[lab-measured] CoS0.89 (298 K): standard entropy = 14 cal/(mol K)
[lab-measured] SrSO4 (298 K): standard entropy = 28 cal/(mol K)